Experimental results

compound	ferroelectric Curie temperature (measured) [°C]
Ba0.14K0.4Bi0.44TiO3 (ceramic, perovskite)	290
Ba0.92Ca0.08TiO3 (ceramic, 95 wt% BaTiO3, 5 wt% CaTiO3)	115